Measured properties

formula	cohesive energy (measured) [kJ/mol]
Ga (0 K)	276
Sr (Fm-3m, fcc, standard enthalpy of atomisation, 298 K)	164.4
Cr (atomization energy)	397
Nb (bcc, heat of atomization at 298 K, 298 K)	775
W (standard atomisation enthalpy)	844
B (enthalpy of atomisation at 298.15 K, 298 K)	559
Zr (atomisation enthalpy at 25 C, 298 K)	608.8
W (enthalpy of atomization at 298 K, 298 K)	837
Sr (standard enthalpy of sublimation)	163
Na (sublimation enthalpy at 298 K, 298 K)	108.4
Zr (heat of atomization)	608
B (enthalpy of formation of monatomic gas at 298 K, 298 K)	561
Cd (P63/mmc, hcp)	112.04
Ce (enthalpy of atomization)	419
Be (enthalpy of atomisation at 298 K, not 0 K, 298 K)	324.3
W (bcc, atomization enthalpy at 298.15 K, not 0 K, 298.15 K)	859.9